Q: What heat of adsorption has been measured for Cr2O3 (initial heat, reduced surface, for O2, 273 K)?
A: 50 kcal/mol.

Q: What heat of adsorption has been measured for NiO ((100) face, for H2O)?
A: 22 kcal/mol.

Task: give the experimental result for Cr2O3 (chemisorption, low coverage, surface pre-oxidized in oxygen, for CO2, 298 K).
Answer: heat of adsorption 18 kcal/mol

Task: give the experimental result for Pt ((111) face, atomic adsorption, per adatom relative to free atom, for N).
Answer: heat of adsorption 116 kcal/mol

Q: What heat of adsorption has been measured for C (powder, graphite, isosteric, zero-coverage limit, graphitized carbon black, for CCl3F, 372 to 463 K)?
A: 7.86 kcal/mol.

Q: What heat of adsorption has been measured for Fe (film, evaporated film, initial heat at zero coverage, for H2, 298 K)?
A: 32 kcal/mol.

Task: give the experimental result for W (initial heat, zero coverage, for Cs).
Answer: heat of adsorption 64 kcal/mol

Q: What heat of adsorption has been measured for Ir ((111) face, coverage below 0.33, for CO, 298 K)?
A: 45 kcal/mol.

Q: What heat of adsorption has been measured for W ((114) face, initial heat, for H2)?
A: 34 kcal/mol.

Q: What heat of adsorption has been measured for Pd ((111) face, fcc, for H)?
A: 62 kcal/mol.

Q: What heat of adsorption has been measured for Mo (zero-coverage limit, film or filament, for H2, 298 K)?
A: 40 kcal/mol.

Task: give the experimental result for Ni ((110) face, low coverage, for H2, 282 K).
Answer: heat of adsorption 20.3 kcal/mol

Q: What heat of adsorption has been measured for W ((110) face, bond energy relative to gaseous O atom, for O)?
A: 125 kcal/mol.

Q: What heat of adsorption has been measured for Ta (initial heat, low coverage, for H2)?
A: 45 kcal/mol.

Q: What heat of adsorption has been measured for Ti (film, initial heat, low coverage, evaporated film, for CO)?
A: 153 kcal/mol.

Q: What heat of adsorption has been measured for Pt ((111) face, per H atom, for H)?
A: 57 kcal/mol.